[experimental] Au0.9112Pd0.0888 (300 K): resistivity = 5.41 μΩ cm
[experimental] Na (printed as conductivity): resistivity = 4.27 μΩ cm
[experimental] Cu0.626Pd0.374 (50 wt% Cu, 350 K): resistivity = 28.25 μΩ cm
[experimental] Co: resistivity = 5.46 μΩ cm